Laboratory data

## H2O (polycrystal, ice, 269 K)
Experimental results
Young's modulus: 9.8 GPa

## Pt0.826Rh0.174 (10 wt% Rh)
Experimental results
Young's modulus: 195 GPa

## MgAl2O4 (Fd-3m, ceramic, spinel, spark plasma sintered at 1350 °C)
Experimental results
Young's modulus: 272 GPa

## ZrO2 (ceramic, fully dense)
Experimental results
Young's modulus: 220 GPa